KI (at 30000 nm) by measurement -> refractive index 1.56
Rb2Mn(SO4)2(H2O)6 (at 486.1 nm, middle principal value, 298 K) by measurement -> refractive index 1.486
Mg6Fe2(CO3)(OH)16(H2O)4 (R-3m, at 589 nm, pyroaurite-3R, along c) by measurement -> refractive index 1.543
CdS (at 619.9 nm, uniaxial (hexagonal) crystal, along c) by measurement -> refractive index 2.51
CaSiO3 (high-pressure polymorph of unknown structure, recovered from high pressure, mean index) by measurement -> refractive index 1.745
Ge (at 2150 nm) by measurement -> refractive index 4.09
BaTiO3 (at 633 nm, tetragonal perovskite, in the basal plane) by measurement -> refractive index 2.39
SiN1.33 (amorphous, film) by measurement -> refractive index 2
Ca5(PO4)3Cl (at 589 nm, apatite, along c) by measurement -> refractive index 1.667
HgS (at 3390 nm, trigonal, class 32, in the basal plane) by measurement -> refractive index 2.637
Na2V6O16(H2O)3 (P2/m, at 589 nm, barnesite, least principal value) by measurement -> refractive index 1.797
NdAl3(BO3)4 (R32, huntite, in the basal plane) by measurement -> refractive index 1.79